Measured properties

- Tb (α, 293.15 K): resistivity (lab-measured) 114 μΩ cm
- Cu0.5082Au0.4918 (350 K): resistivity (lab-measured) 14.54 μΩ cm
- WSi2 (film, silicide contact film formed at 900-1100 C): resistivity (lab-measured) 70 μΩ cm
- Ti (α, hcp, 293 K): resistivity (lab-measured) 42 μΩ cm
- Rh (Fm-3m, fcc, 273 K): resistivity (lab-measured) 4.33 μΩ cm
- K (electrical conductivity, 273 K): resistivity (lab-measured) 6.29 μΩ cm
- Al (ideal resistivity, 150 K): resistivity (lab-measured) 1.01 μΩ cm
- W (1200 K): resistivity (lab-measured) 30.2 μΩ cm